Laboratory data

NiCl2(H2O)6 (monoclinic) by measurement -> Curie-Weiss temperature -7 K
Zn0.5Ni0.5Cr2O4 by measurement -> Curie-Weiss temperature -520 K
Mn5Ga6 (763 to 973 K) by measurement -> Curie-Weiss temperature -252 K
CoCr2O4 (spinel) by measurement -> Curie-Weiss temperature -650 K
MgCr2O4 by measurement -> Curie-Weiss temperature -400 K
CsNiF3 by measurement -> Curie-Weiss temperature 22 K
DyP (Fm-3m, NaCl type) by measurement -> Curie-Weiss temperature 6 K
CeCu2Ge2 by measurement -> Curie-Weiss temperature -18 K
Mn(IO3)2 by measurement -> Curie-Weiss temperature -7 K
GdFe4Al8 (I4/mmm, ThMn12 type) by measurement -> Curie-Weiss temperature -151 K
MnS (fcc Mn lattice) by measurement -> Curie-Weiss temperature -528 K
Bi0.5Ca0.5Mn0.95Zn0.05O3 (orthorhombic, fitted between magnetic ordering and charge-ordering temperatures, not high-temperature paramagnetic range) by measurement -> Curie-Weiss temperature -172 K
Sr4Ru3O10 (Pauli susceptibility subtracted, field 0.1 T, along c) by measurement -> Curie-Weiss temperature 122 K
Mn0.057Au0.943 (approximate, spin-glass alloy) by measurement -> Curie-Weiss temperature 7 K
TbNiGe2 (Cmcm, CeNiSi2 type) by measurement -> Curie-Weiss temperature -31.5 K
Nb6I11 (fit 20-90 K, corrected for diamagnetism and temperature-independent paramagnetism, 20 to 90 K) by measurement -> Curie-Weiss temperature -53 K
XeMn2F14 by measurement -> Curie-Weiss temperature -12 K
Mn0.02Au0.98 (approximate, spin-glass alloy) by measurement -> Curie-Weiss temperature -1 K
USb (Fm-3m, NaCl type) by measurement -> Curie-Weiss temperature 95 K
NdCo2Ge2 (I4/mmm) by measurement -> Curie-Weiss temperature -5.5 K
Ho2Ti2O7 (Fd-3m, pyrochlore) by measurement -> Curie-Weiss temperature 1.9 K
FePSe3 by measurement -> Curie-Weiss temperature -4 K
Zn0.4Ni0.6Cr2O4 by measurement -> Curie-Weiss temperature -870 K
Er0.58Au0.42 (amorphous) by measurement -> Curie-Weiss temperature 10 K